Laboratory data

V2Zr0.95Nb0.05 (C15 at room temperature, structurally transformed on cooling) by measurement -> superconducting temperature 7.68 K
ScPd2Sn (Fm-3m, BiF3 type) by measurement -> superconducting temperature 2.25 K
OsPZr (Fe2P type) by measurement -> superconducting temperature 7.4 K
Nb3Ga (zero-resistance value) by measurement -> superconducting temperature 20.3 K
Sn (I41/amd, A5) by measurement -> superconducting temperature 3.73 K
YBa2Cu3O6.565 (orthorhombic, midpoint of diamagnetic transition) by measurement -> superconducting temperature 50 K
Na0.3Ba6.2Si46 (Pm-3n, type I clathrate) by measurement -> superconducting temperature 4 K
Nb4NiSi by measurement -> superconducting temperature 7.7 K
Nb0.255Zr0.744 (Im-3m, β (bcc)) by measurement -> superconducting temperature 8.3 K
K3C60 (prepared from fcc C60) by measurement -> superconducting temperature 19.3 K
Nb3Ge by measurement -> superconducting temperature 23.22 K
Ca12Al14O32 (C12A7 electride, sample with 810 S/cm at room temperature) by measurement -> superconducting temperature 0.2 K
Ag0.67Al0.33 by measurement -> superconducting temperature 0.13 K
BaPt4Ge12 (Im-3, filled skutterudite) by measurement -> superconducting temperature 5.35 K
NbN0.88O0.08 (cubic NbN III) by measurement -> superconducting temperature 9.9 K
Fe1.01Se by measurement -> superconducting temperature 9 K